Reported measurements

Researchers measured Pu and found that its melting point is 639.4 °C. Researchers measured TiSi2 (approximate) and found that its melting point is 1540 °C. When Ni5Si2 is measured, the melting point is 1230 °C. Researchers measured ZrCl4 (under pressure, sublimes at lower temperature) and found that its melting point is 437 °C.